Experimental results

As measured, (NH4)GaPO4(OH) (monoclinic, directly measured) is found to have a density of 2.84 g/cm³. Ti2O3 (R-3c, α-Al2O3 type, X-ray density, 296 K) was studied experimentally, and its density equals 4.58 g/cm³. HgS (cinnabar, synthetic) was studied experimentally, and its density equals 8.176 g/cm³. As measured, Mg2CO3(OH)2(H2O)3 (artinite) is found to have a density of 2.04 g/cm³. Ca2Fe2O5 was studied experimentally, and its density equals 4.01 g/cm³. Sr4GaN3(CN2) (monoclinic, calculated from X-ray cell, 150 K) was studied experimentally, and its density equals 4.532 g/cm³. As measured, SiO2 (γ-tridymite (orthorhombic), 293 K) is found to have a density of 2.26 g/cm³. (NH4)2WS4 (Pnma) was studied experimentally, and its density equals 2.71 g/cm³. As measured, TaF5 (printed as specific gravity, 288 K) is found to have a density of 4.981 g/cm³. As measured, PbSe (Fm-3m, clausthalite) is found to have a density of 8.284 g/cm³. As measured, Se (hexagonal, 299 K) is found to have a density of 4.808 g/cm³. (NH4)2Ni(SO4)2(H2O)6 (nickelboussingaultite) was studied experimentally, and its density equals 1.92 g/cm³.